Reported measurements

formula	refractive index (measured)
Mg7(PO4)2(OH)8 (P21/c, at 589 nm, raadeite, least principal value)	1.6
Si (at 5300 nm)	3.4
Na3AlF6 (film, cryolite)	1.4
K2Mg(CO3)2(H2O)4 (at 589 nm, middle principal value)	1.5
Ca6Si3O11(OH)2 (P-1, at 589 nm, dellaite, least principal value)	1.6
CaBe(PO4)(OH) (P21/c, at 589 nm, hydroxyl-herderite, middle principal value)	1.6
Sb (film, at 6000 nm, evaporated)	7.3
CaCO3 (Pnma, at 587.57 nm, aragonite, middle principal value, 593 K)	1.7
Ca2SiO4 (at 589 nm, γ (shannonite), least principal value)	1.6
SiO2 (amorphous, quartz glass)	1.4
GaAs (at 10000 nm, 298 K)	3.3
NaAlSi2O6 (C2/c, at 589 nm, jadeite, natural crystal, middle principal value)	1.7
CaAl2Si6O16(H2O)5 (at 589 nm, epistilbite, middle principal value)	1.5
ZrSiO4 (at 589 nm, zircon, high zircon, least principal value)	2
(SiO2)3H2O (at 589 nm, silhydrite, mean index)	1.5
Mg2SiO4 (at 589 nm, forsterite, natural, low-iron sample, greatest principal value)	1.7
SiO2 (at 589 nm, tridymite, orthorhombic, greatest principal value)	1.5
Ca4Si3O9(OH)2 (at 589 nm, foshagite, middle principal value)	1.6
Mg(OH)2 (at 589 nm, greatest principal value)	1.6
SrTiO3 (at 589 nm, cubic)	2.4
AgI (at 589 nm, iodyrite, hexagonal, greatest principal value)	2.2
CaMoO4 (I41/a, least principal value)	2
SiO2 (amorphous, red light)	1.5
Al2O3 (at 589 nm, γ)	1.7
RbCr(SO4)2(H2O)12 (at 656 nm, alum, relative to air, 285 to 290 K)	1.5
(PbMg0.3333Nb0.6667O3)0.58(PbTiO3)0.42 (at 633 nm, poled along <001>, along c, 298 K)	2.6
FeAl2O4 (Fd-3m, at 589 nm, hercynite (spinel))	1.8
BeMg3Al8O16 (P63mc, at 589 nm, taaffeite, in the basal plane)	1.7
Ge (typical value)	4
SiC (single value for birefringent crystal)	2.7
Ca2Mn(AsO4)2(H2O)2 (P21/c, at 589 nm, brandtite, least principal value)	1.7
Ge (Fd-3m, diamond, 300 K)	4